Experimental results

MnAs0.92P0.08 (powder, MnP type, 298 K) by measurement -> unit cell a = 5.615 Å, b = 3.56 Å, c = 6.28 Å
Gd0.1Ta0.3W0.7O3 (orthorhombic perovskite) by measurement -> unit cell a = 5.354 Å, b = 5.394 Å, c = 3.8 Å
NdCo0.5Ge1.5 (P6/mmm, AlB2 type) by measurement -> unit cell a = 4.144 Å, c = 4.151 Å
GaN (hexagonal cell) by measurement -> unit cell a = 3.18 Å, c = 5.185 Å
NaNd3GeS7 (hexagonal) by measurement -> unit cell a = 10.082 Å, c = 5.79 Å
FeO(OH) (lepidocrocite) by measurement -> unit cell a = 3.06 Å
MnV2O6 (MnV2O6 II, disordered alpha-PbO2 type, high-pressure phase, made at 65 kbar and 800 C) by measurement -> unit cell a = 4.583 Å, b = 5.597 Å, c = 4.874 Å
NiSi (orthorhombic) by measurement -> unit cell a = 5.18 Å, b = 3.34 Å, c = 5.62 Å
PrBa2Cu2.85Fe0.15O7 (ceramic, oxygen content 7-δ) by measurement -> unit cell a = 3.911 Å, b = 3.913 Å, c = 11.739 Å
Cu2CdGeTe4 (tetragonal) by measurement -> unit cell c = 11.96 Å
Ce0.5Dy1.5PbSi2S8 (trigonal) by measurement -> unit cell a = 8.886 Å, c = 26.213 Å
CuCr2Te4 (Fd-3m, spinel) by measurement -> unit cell a = 11.137 Å
NbS (NiAs type) by measurement -> unit cell a = 3.32 Å, c = 6.46 Å
Na2CO3(H2O)10 (soda) by measurement -> unit cell a = 12.76 Å, b = 9.01 Å, c = 13.47 Å
Ga0.36Bi1.8Fe0.84SbO7 (Fd-3m, pyrochlore) by measurement -> unit cell a = 10.429 Å
Mn0.756Ga0.244 (fcc, quenched from 850 °C, 298 K) by measurement -> unit cell a = 3.75 Å